According to lab measurements, HgO (montroydite (red, orthorhombic), 298.15 K) has a standard entropy of 70 J/(mol K). In the laboratory, B10H14 (crystalline, 298 K) shows a standard entropy of 177 J/(mol K).